Experimental results

[experimental] Ti0.64Nb0.36 (77 K): Young's modulus = 82 GPa
[experimental] SiO2 (amorphous, fused quartz, isotropic): Young's modulus = 73 GPa
[experimental] Bi0.5Sb1.5Te3 (initial sample before powdering, 4 mass% excess Te): Young's modulus = 54 GPa
[experimental] Te (trigonal, along c, 298 K): Young's modulus = 44 GPa